Experimental results

ZnSe (transparent range, rounded) | measured | refractive index 2.4
Ti (film, at 1100 nm) | measured | refractive index 2.95
As2O3 (at 589 nm, claudetite, along b) | measured | refractive index 1.87
Ca2Al2FeOH(SiO4)3 (at 589 nm, epidote, greatest principal value) | measured | refractive index 1.765
KAlSi3O8 (at 589 nm, orthoclase, mean index) | measured | refractive index 1.53
CaMnFe(PO4)2(OH)(H2O)4 (Pbca, at 589 nm, manganosegelerite, middle principal value) | measured | refractive index 1.668
CdSiO3 (at 589 nm, orthorhombic, single value listed) | measured | refractive index 1.739
H2O (ice, visible, 265 K) | measured | refractive index 1.31
HIO3 (at 450 nm, α, axes in IRE convention, b = 7.7333 A, along b, 298 K) | measured | refractive index 2.0184
TiO2 (P42/mnm, at 656.3 nm, rutile, in the basal plane) | measured | refractive index 2.571
Al2O3 (R-3c, at 4000 nm, sapphire, along c, 298 K) | measured | refractive index 1.667
Al2Si2O5(OH)4 (powder, kaolinite, china clay filler) | measured | refractive index 1.56
KSiAlO4 (at 589 nm, middle principal value) | measured | refractive index 1.536
ZrSiO4 (at 589 nm, zircon, least principal value) | measured | refractive index 1.92
Cd3(Fe(CN)6)2 | measured | refractive index 1.539
Sb2S3 (at 589 nm, stibnite, orange light, near D line, along c) | measured | refractive index 5.12